Values from experiment

In the laboratory, Sr2MgSi2O7 (298 K) shows a formation enthalpy of -922 kcal/mol.

According to lab measurements, TiB2 (298 K) has a formation enthalpy of -70 kcal/mol.

According to lab measurements, UB4 (298 K) has a formation enthalpy of -59 kcal/mol.

According to lab measurements, CuBr (A, 298 K) has a formation enthalpy of -25 kcal/mol.